Laboratory data

Experiment gives NbN (film, 5 nm thick granular film) a superconducting temperature of 7.3 K.
Experiment gives K3C60 (optimum Tc) a superconducting temperature of 19.8 K.
Experiments find that HgBa2Ca2Cu3O8 (Hg-1223, maximum Tc, a = 0.3852 nm) has a superconducting temperature of 135 K.
Experiment gives Ti0.5Nb0.4Ta0.1 (bcc, quenched alloy, approximate value) a superconducting temperature of 9.4 K.